{"formula": "B2S3 (298 K)", "source": "measured", "formation enthalpy [kcal/mol]": -60.3}
{"formula": "P2O5", "source": "measured", "formation enthalpy [kcal/mol]": -369.4}
{"formula": "Ba(OH)2(H2O)3 (298 K)", "source": "measured", "formation enthalpy [kcal/mol]": -442}
{"formula": "TiH1.75", "source": "measured", "formation enthalpy [kcal/mol]": -31.1}
{"formula": "KHSO4 (γ)", "source": "measured", "formation enthalpy [kcal/mol]": -276.85}
{"formula": "SrSiO3 (amorphous, glass, 298 K)", "source": "measured", "formation enthalpy [kcal/mol]": -364}
{"formula": "Cs2U2O7 (powder, 298 K)", "source": "measured", "formation enthalpy [kcal/mol]": -754.3}
{"formula": "SrSiO3 (amorphous, 298 K)", "source": "measured", "formation enthalpy [kcal/mol]": -364}
{"formula": "KHSO4 (mercallite)", "source": "measured", "formation enthalpy [kcal/mol]": -277.4}
{"formula": "Ti5Si3 (P63/mcm, D8_8, 298 K)", "source": "measured", "formation enthalpy [kcal/mol]": -138}
{"formula": "Na2SO4 (291 K)", "source": "measured", "formation enthalpy [kcal/mol]": -330.48}
{"formula": "CeS2 (298 K)", "source": "measured", "formation enthalpy [kcal/mol]": -146.3}
{"formula": "LiOH(H2O) (298 K)", "source": "measured", "formation enthalpy [kcal/mol]": -188.77}
{"formula": "Se (amorphous, glassy, 298 K)", "source": "measured", "formation enthalpy [kcal/mol]": 1.2}
{"formula": "MgO (298 K)", "source": "measured", "formation enthalpy [kcal/mol]": -143.6}
{"formula": "TaC (cubic face-centered)", "source": "measured", "formation enthalpy [kcal/mol]": -34}
{"formula": "Al2O3(SiO2)2(H2O)2 (kaolinite tabulated separately, 298 K)", "source": "measured", "formation enthalpy [kcal/mol]": -964.94}
{"formula": "N2H5NO3 (solid, 298 K)", "source": "measured", "formation enthalpy [kcal/mol]": -60.13}
{"formula": "Al2O3", "source": "measured", "formation enthalpy [kcal/mol]": -390}
{"formula": "MnS2 (hauerite, 298 K)", "source": "measured", "formation enthalpy [kcal/mol]": -58.5}
{"formula": "PbO (massicot (yellow))", "source": "measured", "formation enthalpy [kcal/mol]": -51.77}
{"formula": "TlCl", "source": "measured", "formation enthalpy [kcal/mol]": -48.58}
{"formula": "Mo5Si3 (T1 tetragonal)", "source": "measured", "formation enthalpy [kcal/mol]": -67}
{"formula": "B (amorphous, relative to crystalline boron, 298 K)", "source": "measured", "formation enthalpy [kcal/mol]": 0.8}